Reported measurements

Experiments find that P4O10 (hexagonal, 298.15 K) has a heat capacity of 211.71 J/(mol K).